| formula | transverse speed of sound [km/s], experimental |
|---|---|
| C (diamond, along [111], 293 K) | 12 |